## YBa2Cu3O7 (along a, 275 K)
Measured results
resistivity: 146 μΩ cm

## Cu0.989Ni0.011 (300 K)
Measured results
resistivity: 2.91 μΩ cm

## Fe0.311Ni0.689 (293 K)
Measured results
resistivity: 17.1 μΩ cm

## UGaNi (300 K)
Measured results
resistivity: 325 μΩ cm

## Zr (P63/mmc, hcp, commercially pure (unalloyed reactor grade and grade 702), 293 K)
Measured results
resistivity: 39.7 μΩ cm

## Be (P63/mmc, hcp)
Measured results
resistivity: 2.8 μΩ cm

## Au0.982Pd0.018 (99 wt% Au, 100 K)
Measured results
resistivity: 1.31 μΩ cm

## Cu
Measured results
resistivity: 1.664 μΩ cm

## Ce (β, hexagonal, 290 to 300 K)
Measured results
resistivity: 82.8 μΩ cm

## Re (P63/mmc, polycrystal, hcp, 295 K)
Measured results
resistivity: 18.7 μΩ cm

## NiSi2 (film, metal on polysilicon, sintered at 900 C, 300 K)
Measured results
resistivity: 50 μΩ cm

## As (in the basal plane, 303 K)
Measured results
resistivity: 27.5 μΩ cm

## YB4 (before annealing, along c, 298 K)
Measured results
resistivity: 27 μΩ cm

## Au0.558Pd0.442 (70 wt% Au, 350 K)
Measured results
resistivity: 19.1 μΩ cm

## K (198 K)
Measured results
resistivity: 4 μΩ cm

## NiRh2Se4 (C2/m, Cr3S4 type, 298 K)
Measured results
resistivity: 500 μΩ cm